Values from experiment

compound & method & shear modulus [GPa] \\
\hline
Sn (0 K) & experiment & 24.6 \\
Si (in (100) plane) & experiment & 80 \\
SiO2 (C2/c, coesite, Hill average from single-crystal constants, 298 K) & experiment & 61.6 \\
BeO & experiment & 162 \\
Fe (298 K) & experiment & 81.15 \\
C (diamond) & experiment & 540 \\
Ag & experiment & 27 \\
H2O (ice) & experiment & 3.9 \\
Se70Ge30 (amorphous, glass) & experiment & 6.2 \\
Bi0.5Sb1.5Te3 (initial sample before powdering, 4 mass% excess Te) & experiment & 21.1 \\
Mg2SiO4 (olivine, 300 K) & experiment & 81.3 \\
CaMoO4 (powellite, isotropic average, 298 K) & experiment & 39.9 \\
MgSiO3 (perovskite, Voigt-Reuss-Hill aggregate from single-crystal moduli, 295 K) & experiment & 184.2 \\
Mg2GeO4 (Pnma, olivine, isotropic average, 298 K) & experiment & 72 \\
Mg2SiO4 (Pnma, olivine, Hill average from single-crystal elastic constants, 298 K) & experiment & 81.64 \\
CaMg(CO3)2 (trigonal, Hill average from measured single-crystal stiffnesses, 298 K) & experiment & 45.72 \\
KZnF3 (Pm-3m, perovskite, Hill average of measured single-crystal constants, 295 K) & experiment & 39.2 \\
Mg2SiO4 (forsterite, Voigt-Reuss-Hill average, 298 K) & experiment & 80.5 \\
Ag & experiment & 27.46 \\
W (same maximum and minimum over directions, 298 K) & experiment & 151.4 \\
Ge (Fd-3m, diamond, isotropic polycrystal average) & experiment & 56.6 \\
Pt0.826Rh0.174 (10 wt% Rh, 673 K) & experiment & 72.1 \\
Ag (Fm-3m, fcc) & experiment & 29.5 \\
As2Se3 (amorphous, glass, listed for glass transition range) & experiment & 6.87 \\
Ti & experiment & 44.67 \\
KBr (Fm-3m, rock salt, Hill average of single-crystal constants, 300 K) & experiment & 7.86 \\
Si3N4 & experiment & 122 \\
NaCl (Fm-3m, rock salt, Hill average of measured single-crystal constants, 295 K) & experiment & 14.69 \\
WC & experiment & 265 \\
Y2O3 (cubic) & experiment & 66.3 \\
LiNbO3 & experiment & 68 \\
V (Im-3m, bcc) & experiment & 47 \\